{"formula": "PuC", "source": "lab-measured", "Néel temperature [K]": 60}
{"formula": "CaMn2O4 (orthorhombic)", "source": "lab-measured", "Néel temperature [K]": 225}
{"formula": "Cr2O3", "source": "lab-measured", "Néel temperature [K]": 303}
{"formula": "SmBa2Cu3O6.9 (Sm ordering, superconducting sample, oxygen content approximate, from Ising fit to the anomaly)", "source": "lab-measured", "Néel temperature [K]": 0.61}
{"formula": "V2O3 (approximate, first-order, coincides with metal-insulator transition)", "source": "lab-measured", "Néel temperature [K]": 155}
{"formula": "LuFeO3 (orthorhombic perovskite)", "source": "lab-measured", "Néel temperature [K]": 622}
{"formula": "CeCuGa3 (I4mm, polycrystal, BaNiSn3 type, at 0.01 T)", "source": "lab-measured", "Néel temperature [K]": 2.6}
{"formula": "CsMnBr3 (P63/mmc)", "source": "lab-measured", "Néel temperature [K]": 8.32}
{"formula": "K2Co3(VO4)2CO3 (P63/m, canted antiferromagnetic ordering)", "source": "lab-measured", "Néel temperature [K]": 8}
{"formula": "UAs0.69Se0.31", "source": "lab-measured", "Néel temperature [K]": 135}
{"formula": "CoF3 (rhombohedral, VF3-related)", "source": "lab-measured", "Néel temperature [K]": 460}
{"formula": "CeCu2Si2 (A/S-type crystal, onset of spin-density-wave A-phase)", "source": "lab-measured", "Néel temperature [K]": 0.7}
{"formula": "TbCoO3 (Pnma, GdFeO3 type, for Tb)", "source": "lab-measured", "Néel temperature [K]": 3.3}
{"formula": "RbNiBr3", "source": "lab-measured", "Néel temperature [K]": 23}
{"formula": "UCu3.3Ga1.7 (P6/mmm, CaCu5 type)", "source": "lab-measured", "Néel temperature [K]": 17.4}
{"formula": "TbH2.08", "source": "lab-measured", "Néel temperature [K]": 50}